Laboratory data

[measured] CuGaS2 (tetragonal): melting point = 1553 K
[measured] TaC (approximate value): melting point = 4000 K
[measured] GaS: melting point = 1233 K
[measured] Th: melting point = 2020 K
[measured] Ag2SO4: melting point = 925.15 K
[measured] MnP: melting point = 1420 K
[measured] LaF3 (trigonal): melting point = 1766 K
[measured] NiAs2 (Pnnm, rammelsbergite, marcasite type, incongruent, peritectic temperature): melting point = 1125 K
[measured] AlCl3 (above listed boiling (sublimation) point of 453 K): melting point = 465 K
[measured] SnCl2 (rhombic): melting point = 520 K
[measured] UN: melting point = 3125 K
[measured] Mg3(PO4)2 (monoclinic): melting point = 1630 K
[measured] In (triple point): melting point = 429.74 K
[measured] P6N6Cl12 (cyclic hexamer, triclinic): melting point = 365.3 K
[measured] Al6Si2O13 (mullite, incongruent): melting point = 2080 K
[measured] CdSe (hexagonal, point group 6mm): melting point = 1525 K